Task: give the experimental result for HIO3 (orthorhombic, 293 K).
Answer: elastic constant C12 11.9 GPa

Task: give the experimental result for FeSO4(H2O)7 (monoclinic, monoclinic, unique axis along z).
Answer: elastic constant C12 17.4 GPa

Task: give the experimental result for CdS (P63mc, wurtzite).
Answer: elastic constant C12 53.3 GPa

Task: give the experimental result for Li (78 K).
Answer: elastic constant C12 12.48 GPa

Task: give the experimental result for CaF2 (fluorspar, 298 K).
Answer: elastic constant C12 46.6 GPa

Task: give the experimental result for Au (Fm-3m, fcc, 100 K).
Answer: elastic constant C12 168.22 GPa

Q: What elastic constant C12 has been measured for Na (Im-3m, bcc, extrapolated to 4.2 K from 78-195 K data, 4.2 K)?
A: 7.09 GPa.

Q: What elastic constant C12 has been measured for CdSe (P63mc, wurtzite, adiabatic, 298 K)?
A: 46.09 GPa.

Task: give the experimental result for ZnS (cubic, 298 K).
Answer: elastic constant C12 65.34 GPa

Task: give the experimental result for LiF (298 K).
Answer: elastic constant C12 43 GPa

Q: What elastic constant C12 has been measured for MgAl2O4 (Fd-3m, spinel, adiabatic, synthetic crystal, 298 K)?
A: 155.4 GPa.

Task: give the experimental result for Si (298 K).
Answer: elastic constant C12 65 GPa